Experimental results

As measured, Mg (polycrystal, for C, 773 to 873 K) is found to have a diffusion prefactor D0 of 2.1e-07 cm²/s.
As measured, Al (for Au, 642 to 928 K) is found to have a diffusion prefactor D0 of 0.13 cm²/s.
As measured, GaSb (for Te, 593 to 923 K) is found to have a diffusion prefactor D0 of 0.00038 cm²/s.
As measured, Cu0.82Sn0.18 (for Cu, 873 to 998 K) is found to have a diffusion prefactor D0 of 0.32 cm²/s.
Fe (α, 4.5-7.1 at% Si, for Si, 1368 to 1620 K) was studied experimentally, and its diffusion prefactor D0 equals 0.44 cm²/s.
Zr0.9946Sn0.0054 (for Sn, 1273 to 1523 K) was studied experimentally, and its diffusion prefactor D0 equals 0.02 cm²/s.
As measured, Ge (for Al) is found to have a diffusion prefactor D0 of 160 cm²/s.
Si (for Al) was studied experimentally, and its diffusion prefactor D0 equals 5.5 cm²/s.